- Ca: heat of fusion (measured) 8.536 kJ/mol